Laboratory data

- Ba2AsSe4(OH)(H2O)2: unit cell (measured) a = 8.992 Å, b = 9.967 Å, c = 6.34 Å
- KPbO2 (R-3m, α-NaFeO2 type, high-temperature phase, stable above 640 C): unit cell (measured) a = 3.358 Å, c = 18.56 Å
- ScPO4 (tetragonal): unit cell (measured) a = 6.578 Å, c = 5.79 Å
- Lu(Fe0.89Mo0.11)12 (I4/mmm, ThMn12 type): unit cell (measured) a = 8.48 Å, c = 4.763 Å
- CsI: unit cell (measured) a = 4.562 Å
- CsI (Pm-3m, CsCl type, 288 K): unit cell (measured) a = 4.561 Å
- InSn4 (hexagonal): unit cell (measured) a = 3.21 Å, c = 2.99 Å
- Pb8K2(PO4)6 (apatite): unit cell (measured) a = 9.826 Å, c = 7.304 Å
- VC (Fm-3m, NaCl type): unit cell (measured) a = 4.18 Å
- Na3Mn3Ti0.25Si8O20(OH)2(H2O)10 (raite): unit cell (measured) a = 15.1 Å, b = 17.6 Å, c = 5.29 Å
- Mn2GeO4 (β, modified spinel): unit cell (measured) a = 6.025 Å, b = 12.095 Å, c = 8.752 Å
- Ca4MgB12As2O28(H2O)18 (teruggite): unit cell (measured) a = 15.68 Å, b = 19.9 Å, c = 6.25 Å
- Si3N4 (P63/m, β): unit cell (measured) a = 7.595 Å, c = 2.902 Å
- Nb4N3 (γ, tetragonal distorted B1, N-rich boundary, nominal formula): unit cell (measured) a = 4.386 Å, c = 4.335 Å
- Pu (β, monoclinic): unit cell (measured) a = 11.83 Å, b = 10.449 Å, c = 9.227 Å
- K2RbC60: unit cell (measured) a = 14.3 Å
- FeCl3 (α-TiCl3 type): unit cell (measured) a = 6.05 Å, c = 17.38 Å
- CoSb (powder, hexagonal): unit cell (measured) a = 3.893 Å, c = 5.189 Å
- Bi1.89GaSbO6.84 (cubic): unit cell (measured) a = 10.381 Å
- Li3Sb (Fm-3m, β, D0_3): unit cell (measured) a = 6.559 Å
- Ca2Fe0.922Al1.078O5 (brownmillerite): unit cell (measured) a = 5.327 Å, b = 14.469 Å, c = 5.543 Å
- LaCoO3 (trigonal): unit cell (measured) a = 5.444 Å, c = 13.096 Å
- NdVO3 (orthorhombic): unit cell (measured) a = 5.451 Å, b = 5.575 Å, c = 7.74 Å
- PbCu(SO4)(OH)2 (linarite): unit cell (measured) a = 9.691 Å, b = 5.65 Å, c = 4.687 Å
- La0.7Ca0.3MnO3 (powder, orthorhombic perovskite): unit cell (measured) a = 5.456 Å, b = 7.71 Å, c = 5.472 Å
- KLiS (P4/nmm, anti-PbFCl): unit cell (measured) a = 4.318 Å, c = 6.962 Å
- OsSi2 (orthorhombic): unit cell (measured) a = 10.14 Å, b = 8.11 Å, c = 8.22 Å
- ZnNa(PO3)3: unit cell (measured) a = 14.297 Å, b = 14.297 Å, c = 14.297 Å
- Bi2O3 (cubic): unit cell (measured) a = 10.245 Å
- Cs2Sn3Se7: unit cell (measured) a = 23.214 Å, b = 13.679 Å, c = 14.657 Å
- P8N8Cl16: unit cell (measured) a = 24.7 Å, b = 6.2 Å, c = 20.4 Å
- CdYb (Pm-3m, CsCl type, 298 K): unit cell (measured) a = 3.809 Å